Laboratory data

| compound | monoclinic angle β [°], experimental |
|---|---|
| BeMn(PO4)(OH) (väyrynenite) | 103 |
| Na2SO4(H2O)10 (monoclinic) | 108 |
| OsP4 (r (CdP4 type), 298 K) | 80 |
| Na2HPO4(H2O)7 | 96 |
| NaAl3Si3O10(OH)2 (paragonite, natural, K-bearing (2.17 wt% K2O)) | 95 |
| Al2Se3 (monoclinic) | 121 |
| MoOCl2 (monoclinic) | 105 |
| LiAlAs2O7 (monoclinic) | 104 |
| Na2Ca5(SO4)6(H2O)3 (omongwaite) | 90 |
| Y0.95Tb0.05NbO4 (powder, M monoclinic (fergusonite)) | 138 |
| Ba2Cd(SCN)6(H2O)7 | 109 |
| (NH4)4UF8 | 121 |
| Ce3Fe25.0Cr4.0H5.4 (powder) | 97 |
| CaZr0.85Ti2.15O7 (zirconolite) | 101 |
| Nb2Se3 (Mo2S3 type) | 103 |
| Na3Mn(PO4)(CO3) (sidorenkite, natural sample, about 0.89 Mn per formula) | 90 |